Measurements on MgSiO3 (enstatite, metastable congruent melting) yield a melting point of 1834 K.